According to lab measurements, Be3Al2Si6O18 (beryl) has a static permittivity of 6.75.
According to lab measurements, PbSO4 (anglesite) has a static permittivity of 14.3.
According to lab measurements, PbSe (298 K) has a static permittivity of 227.
According to lab measurements, Bi0.7Pb0.3Fe0.7Ti0.3O3 (ceramic, at 1 kHz, 298 K) has a static permittivity of 330.
According to lab measurements, S (orthorhombic, at about 100 MHz, along b) has a static permittivity of 3.85.
In the laboratory, Sr(Yb0.5Nb0.5)O3 (ceramic, at 8.1 GHz) shows a static permittivity of 29.4.
In the laboratory, Bi12GeO20 shows a static permittivity of 38.
According to lab measurements, BaTiO3 (ceramic, tetragonal perovskite, poled, free (constant stress), perpendicular to poling axis) has a static permittivity of 1450.
According to lab measurements, Ta2O5 (amorphous, film, at 1 kHz, film described as porous) has a static permittivity of 25.
According to lab measurements, MnO (at audio frequency, 298 K) has a static permittivity of 18.6.
In the laboratory, Al0.97Sc0.03N (film, c-textured film, near 2 GHz, along c) shows a static permittivity of 10.95.
In the laboratory, ZnTe (F-43m, sphalerite, clamped (constant strain)) shows a static permittivity of 10.1.
In the laboratory, Ni2SiO4 (Pnma, ceramic, olivine, microwave frequency, 95.7% dense) shows a static permittivity of 7.04.
According to lab measurements, BaSm2Ti4O12 (ceramic, at 1 MHz) has a static permittivity of 81.
According to lab measurements, SiC (4H) has a static permittivity of 10.1.
According to lab measurements, Pb0.4Ca0.6Fe0.45Nb0.45Ti0.1O3 (ceramic, perovskite, microwave frequency) has a static permittivity of 95.
In the laboratory, Be3Al2(SiO3)6 (beryl, long-wave electrical value, natural crystal, along c) shows a static permittivity of 5.5.
According to lab measurements, Pb0.4Ca0.6Fe0.5Ta0.5O3 (ceramic, microwave frequency) has a static permittivity of 62.
In the laboratory, Bi12SiO20 (I23, ceramic, sillenite, microwave frequency, about 97% dense, sintered at 850 C) shows a static permittivity of 37.6.
In the laboratory, SrLa4Ti4O15 (ceramic, at microwave frequencies) shows a static permittivity of 43.7.
According to lab measurements, BaCO3 (witherite, at about 100 MHz, along c) has a static permittivity of 6.35.
In the laboratory, HfO2 (film, monoclinic) shows a static permittivity of 18.
According to lab measurements, NH4H2PO4 (paraelectric, along c) has a static permittivity of 14.
According to lab measurements, BaTi4O9 (ceramic, approximate, microwave frequency) has a static permittivity of 40.